formula	unit cell (lab-measured)
Co7W6 (R-3m, D8_5 type)	a = 4.74 Å, c = 25.63 Å
Na2CaFe5Al2Si6O22(OH)2 (mboziite, monoclinic amphibole, natural mineral)	a = 9.95 Å, b = 18.1 Å, c = 5.32 Å
RbAmO2CO3 (P63/mmc, hexagonal)	a = 5.12 Å, c = 10.46 Å
ThSn3 (Pm-3m, L1_2)	a = 4.72 Å
K2NiAs2	a = 6.61 Å, b = 13.87 Å, c = 5.75 Å
Be3N2 (Ia-3, cubic D5_3)	a = 8.15 Å
Ni (cubic)	a = 3.52 Å
PbZrO3 (orthorhombic phase II, 298 K)	a = 5.89 Å, b = 11.76 Å, c = 8.22 Å
Tl3Rh(NO2)6 (cubic)	a = 10.91 Å
Cs2AgYCl6 (Fm-3m, elpasolite (cubic K2NaAlF6 type))	a = 10.69 Å
Pb3Bi(PO4)3 (I-43d, powder, eulytite)	a = 10.37 Å
MoB (δ, tetragonal)	c = 16.97 Å
Pd3P (cementite type (D0_11), stoichiometric)	a = 5.98 Å, b = 7.44 Å, c = 5.17 Å
Sr(NO2)2 (cubic, high-temperature form)	a = 7.58 Å
NaLa9(SiO4)6O2 (P63/m, powder, apatite)	a = 9.69 Å, c = 7.18 Å
CdSe0.70Te0.30 (P63mc, powder, wurtzite)	a = 4.38 Å, c = 7.17 Å
Na1.515EuGeS4	a = 23.32 Å, c = 6.84 Å
Na2SO4 (thenardite)	a = 5.86 Å, b = 9.81 Å, c = 12.31 Å
Cs3C60 (Fm-3m, powder, fcc, refined composition Cs2.901C60)	a = 14.76 Å
Fe2.4Ti0.6O4 (titanomagnetite TM60)	a = 8.48 Å
FeAsSe (arsenopyrite type, 298 K)	c = 5.97 Å
RhV3 (Pm-3n, A15)	a = 4.77 Å
C2.25FH0.09 (first-stage, hexagonal, after heating at 140 C in vacuum)	a = 2.46 Å
RbSm(SO4)2(H2O)4 (powder, monoclinic)	a = 6.58 Å, b = 18.93 Å, c = 8.76 Å
Ni2P (P-62m, Ni2P type, annealed at 1050 C, with Ni12P5)	a = 5.86 Å, c = 3.39 Å
Pb(Zr0.52Ti0.48)0.98125Fe0.025O3 (P4mm, powder, tetragonal, nominal composition, coexisting with rhombohedral phase, 298 K)	a = 4.07 Å, c = 4.12 Å
CuGaO2	c = 17.09 Å
MnF2 (P42/mnm, rutile)	a = 4.87 Å, c = 3.28 Å
Ti0.9N (Fm-3m, NaCl type)	a = 4.23 Å
Ga5Pd (I4/mcm, Ga5Pd type)	a = 6.45 Å, c = 10 Å
LaMg0.5Ru0.5O3 (perovskite, pseudocubic subcell, cube root of volume per formula unit)	a = 3.96 Å
Li2Ca(NH)2 (P-3m1, trigonal, anti-La2O3 type layered)	a = 3.57 Å, c = 5.95 Å